Researchers measured Pb7Ca3(PO4)6(OH)2 (P63/m, apatite) and found that its unit cell is a = 9.718 Å, c = 7.21 Å. Researchers measured Mn1.03CoGe0.97 (P63/mmc, powder, Ni2In type, 298 K) and found that its unit cell is a = 4.093 Å, c = 5.319 Å. When ZnGa2Se4 (defect chalcopyrite, structure assignment marked uncertain, 298 K) is measured, the unit cell is a = 5.496 Å, c = 10.99 Å. Researchers measured PrB6 (Pm-3m, CaB6 type) and found that its unit cell is a = 4.121 Å. Researchers measured TaAs (I41md, body-centered tetragonal) and found that its unit cell is a = 3.435 Å, c = 11.641 Å. When H2O (ice, hexagonal) is measured, the unit cell is a = 4.521 Å, c = 7.366 Å. Researchers measured Zr0.93Rh0.07 (β-Zr, quenched from 1000 C) and found that its unit cell is a = 3.549 Å. Researchers measured Na2SO4(H2O)10 (mirabilite) and found that its unit cell is a = 11.51 Å, b = 10.38 Å, c = 12.83 Å. Researchers measured Li2FeS2 (CdI2 type, hexagonal sublattice cell) and found that its unit cell is a = 3.908 Å, c = 6.279 Å. Researchers measured RbTiOPO4 and found that its unit cell is c = 10.578 Å. When Pt5P2 (monoclinic) is measured, the unit cell is b = 5.382 Å. When K4Na4(Al8Si8O32)(H2O)10 (amicite) is measured, the unit cell is a = 10.226 Å, b = 10.422 Å, c = 9.884 Å.